Values from experiment

- CoV (tP30): unit cell (lab-measured) a = 8.9 Å